Cs2CdGe3S8
Band gap: 3.38 eV

CdMo6S8
Band gap: 0 eV